Experimental results

## MgTi2O5 (along b)
Experimental results
linear thermal expansion coefficient: 11 10⁻⁶/K

## Yb (polycrystal, β, 298 K)
Experimental results
linear thermal expansion coefficient: 26 10⁻⁶/K

## Fe (373 to 673 K)
Experimental results
linear thermal expansion coefficient: 14 10⁻⁶/K

## KH2AsO4 (along c, 300 to 420 K)
Experimental results
linear thermal expansion coefficient: 50 10⁻⁶/K

## V (Im-3m, bcc, 298 K)
Experimental results
linear thermal expansion coefficient: 8.9 10⁻⁶/K

## ZrO2 (monoclinic, mean)
Experimental results
linear thermal expansion coefficient: 7 10⁻⁶/K

## Zn (polycrystal, chill-cast, mean over range, 293 to 373 K)
Experimental results
linear thermal expansion coefficient: 31 10⁻⁶/K

## Ni (294 to 644 K)
Experimental results
linear thermal expansion coefficient: 15 10⁻⁶/K